Ar (Fm-3m, fcc, for Ar-Ar, 4 K) | experimental | bond length 3.8 Å
Fe3(SO4)4(H2O)14 (P-1, roemerite, S(1)-O(4), for S-O) | experimental | bond length 1.4 Å
Na2SnF6 (for Sn-F) | experimental | bond length 2 Å
Hg (rhombohedral, for Hg-Hg) | experimental | bond length 3 Å
ZnO (P63mc, wurtzite, for Zn-O) | experimental | bond length 2 Å
B(OH)3 (P-1, sassolite, O3-H3 bond, H located by x-rays, for O-H) | experimental | bond length 0.91 Å
KSnOPO4 (shortest bond, Sn1 site (Sn1-OS2), for Sn-O) | experimental | bond length 2 Å
MoO3(H2O) (α (white molybdic acid), terminal oxygen Ot2, shortest Mo-O bond, for Mo-O) | experimental | bond length 1.7 Å
Fe3P (crystalline, nearest P-P separation, not a bond, for P-P) | experimental | bond length 3.5 Å
UO2(NO3)2(H2O)6 (water H2O(7), second H, for O-H) | experimental | bond length 0.97 Å
Ru(NO)(NH3)5Cl3 (within nitrosyl ligand, for N-O) | experimental | bond length 1.1 Å
K2Mo8O16 (Mo(1)-O(2'), distorted clusters, for Mo-O) | experimental | bond length 2.1 Å